Laboratory data

Sc3In (P63/mmc, Ni3Sn type) | experimental | unit cell a = 6.42 Å
CaSn(OH)6 (burtite, hexagonal axes) | experimental | unit cell a = 11.49 Å, c = 14.08 Å
WOCl2 (monoclinic) | experimental | unit cell a = 12.87 Å, c = 6.46 Å
Ba2MnO3 | experimental | unit cell a = 5.85 Å, b = 11.58 Å, c = 12.71 Å
As (R-3m, A7, hexagonal axes) | experimental | unit cell a = 3.75 Å, c = 10.5 Å
Ba4Ga5As8 (monoclinic, 200 K) | experimental | unit cell a = 20.2 Å, b = 6.89 Å, c = 13.35 Å
Ba2ZnFe18O30 (U-type hexagonal ferrite, along c) | experimental | unit cell c = 113.2 Å
Lu3C (Pm-3m, Fe4N type, cubic) | experimental | unit cell a = 4.96 Å
Mg1.14Mo6S8 | experimental | unit cell a = 9.49 Å, c = 10.55 Å
NbGe2 (P6222, hexagonal) | experimental | unit cell a = 4.96 Å, c = 6.77 Å
RbBr (Fm-3m, NaCl structure, 293 K) | experimental | unit cell a = 6.89 Å
CaWO4 (I41/a, scheelite) | experimental | unit cell a = 5.24 Å, c = 11.37 Å
BaNb2O6 (high-temperature orthorhombic) | experimental | unit cell a = 7.88 Å, b = 12.21 Å, c = 10.29 Å
Ru2Th (Fd-3m, C15 Cu2Mg type) | experimental | unit cell a = 7.65 Å
NiO (Fm-3m, NaCl type, 548 K) | experimental | unit cell a = 4.19 Å
Sc4Fe4Ge6.6 (Zr4Co4Ge7 type) | experimental | unit cell a = 13.3 Å, c = 5.24 Å